{"formula": "PbTe (Tl-doped with 0.5 at.% Na added)", "source": "experimental", "superconducting temperature [K]": 1.6}
{"formula": "HgBa2Ca2Cu3O8 (oxygen content 8+δ)", "source": "experimental", "superconducting temperature [K]": 133}
{"formula": "Cr3Ir (Pm-3n, A15, strictly stoichiometric)", "source": "experimental", "superconducting temperature [K]": 0.16}
{"formula": "YMo6S8 (R-3, Chevrel phase)", "source": "experimental", "superconducting temperature [K]": 2.1}
{"formula": "Bi2Sr2Ca2Cu3O10 (Bi2223, highest reported, optimised composition and doping, nominal formula)", "source": "experimental", "superconducting temperature [K]": 118}
{"formula": "YBa2Cu3O7 (zero resistance, oxygen-annealed core of silica-clad fibre, approximate)", "source": "experimental", "superconducting temperature [K]": 93}
{"formula": "RhBi2 (half of normal resistance lost)", "source": "experimental", "superconducting temperature [K]": 2.8}
{"formula": "YBa2Cu2.88Zn0.12O7 (polycrystal)", "source": "experimental", "superconducting temperature [K]": 50}
{"formula": "Nb3Sn (Pm-3n, A15, before irradiation, long-range order 0.98)", "source": "experimental", "superconducting temperature [K]": 17.5}
{"formula": "Nb3Ga (sample of critical-field measurement)", "source": "experimental", "superconducting temperature [K]": 20.2}
{"formula": "TlSr2Y0.5Ca0.5Cu2O7 (P4/mmm, maximum value)", "source": "experimental", "superconducting temperature [K]": 90}
{"formula": "ThPt2B2C (I4/mmm, LuNi2B2C type)", "source": "experimental", "superconducting temperature [K]": 6.5}
{"formula": "BaPt3.25Au0.75Ge12 (filled skutterudite, in 2 mT field)", "source": "experimental", "superconducting temperature [K]": 6.27}
{"formula": "BiNi (P63/mmc, B81, hexagonal)", "source": "experimental", "superconducting temperature [K]": 4.24}
{"formula": "Rh3Y7", "source": "experimental", "superconducting temperature [K]": 0.32}
{"formula": "Ti0.25Zr0.25Nb0.50 (quenched)", "source": "experimental", "superconducting temperature [K]": 9.7}